Measurements on HgSe (298 K) yield a density of 8.245 g/cm³.